Reported measurements

Mo2C (approximate) | lab-measured | superconducting temperature 3 K